Experiments find that KMnF3 (cubic) has an elastic constant C12 of 40.5 GPa. Experiment gives BaSO4 (barite, 298 K) an elastic constant C12 of 48 GPa. Experiment gives H2O (ice, 268 K) an elastic constant C12 of 7.07 GPa. Experiment gives AgMg (beta', 500 K) an elastic constant C12 of 53.65 GPa. Experiment gives SiO2 (quartz) an elastic constant C12 of 6.87 GPa. Experiment gives U (α, 298 K) an elastic constant C12 of 46.5 GPa. Experiments find that NaFe3B3Al6Si6O27(OH)3F (schorl) has an elastic constant C12 of 109 GPa. Experiments find that Pb (298 K) has an elastic constant C12 of 42 GPa. Experiments find that Mo (Im-3m, bcc, 298 K) has an elastic constant C12 of 157.8 GPa. Experiments find that Xe (Fm-3m, fcc, adiabatic, low temperature) has an elastic constant C12 of 2.9 GPa. Experiments find that Mg2Pb has an elastic constant C12 of 22.1 GPa. Experiments find that SrTiO3 (Pm-3m, cubic perovskite, 295 K) has an elastic constant C12 of 102.5 GPa. Experiments find that Tb (P63/mmc, hcp) has an elastic constant C12 of 25 GPa. Experiments find that NaBrO3 (cubic, 298 K) has an elastic constant C12 of 19.1 GPa. Experiment gives Mg1.854Fe0.144SiO4 (olivine) an elastic constant C12 of 66.4 GPa. Experiments find that Th (Fm-3m, α, fcc, 80 K) has an elastic constant C12 of 50.39 GPa. Experiments find that H2O (ice, 250 K) has an elastic constant C12 of 6.75 GPa. Experiments find that ZnO (zincite, 298 K) has an elastic constant C12 of 120 GPa. Experiments find that CaO (cubic) has an elastic constant C12 of 60 GPa. Experiment gives Al (cubic, adiabatic, 298 K) an elastic constant C12 of 61 GPa. Experiments find that Nd (P63/mmc, α, double close-packed hexagonal, 300 K) has an elastic constant C12 of 24.6 GPa. Experiments find that Sn (alpha) has an elastic constant C12 of 29 GPa. Experiments find that NiSO4(H2O)7 (orthorhombic, 298 K) has an elastic constant C12 of 19.8 GPa. Experiment gives BaO (Fm-3m, rocksalt) an elastic constant C12 of 44 GPa. Experiments find that LiGaO2 (orthorhombic, point group mm2) has an elastic constant C12 of 14 GPa. Experiment gives Zn (295 K) an elastic constant C12 of 36.4 GPa. Experiment gives Au (cubic, adiabatic, 298 K) an elastic constant C12 of 157 GPa. Experiments find that ZnSe (298 K) has an elastic constant C12 of 49.8 GPa. Experiment gives PbMoO4 (wulfenite, 298 K) an elastic constant C12 of 63 GPa. Experiment gives InAs (4 K) an elastic constant C12 of 50.25 GPa. Experiment gives AlSb (300 K) an elastic constant C12 of 44.3 GPa. Experiments find that Ge (cubic) has an elastic constant C12 of 44 GPa.